Reported measurements

## (CaO)5(SiO2)6(H2O) (9 A tobermorite)
Experimental results
density: 2.7 g/cm³

## CaF2 (Fm-3m, fluorite, specific gravity of mineral)
Experimental results
density: 3.18 g/cm³

## Ba4In8Sb16 (orthorhombic, calculated from lattice parameters)
Experimental results
density: 6.327 g/cm³

## Rh (cubic, printed as specific gravity)
Experimental results
density: 12.5 g/cm³

## BaTiSi3O9 (benitoite)
Experimental results
density: 3.7 g/cm³

## GaAs
Experimental results
density: 5.36 g/cm³

## NH4Al(SO4)2(H2O)12 (Pa-3, tschermigite, from X-ray cell)
Experimental results
density: 1.642 g/cm³

## Ti (α, hcp)
Experimental results
density: 4.507 g/cm³